Values from experiment

[measured] Ca4Na2Al4(PO4)4O2F6(H2O)5 (P21/m, at 589 nm, morinite, greatest principal value): refractive index = 1.565
[measured] ZnSe (at 4000 nm): refractive index = 2.435